Experiments find that SrF2 (anion Frenkel pair, for F) has a Frenkel pair formation energy of 53 kcal/mol.